By experiment, one obtains for W0.752Re0.248 a density of 19700 kg/m³.
By experiment, one obtains for Re (300 K) a density of 21100 kg/m³.
Measurements on Cr (800 K) yield a density of 7040 kg/m³.
Measurements on MnS (298 K) yield a density of 3990 kg/m³.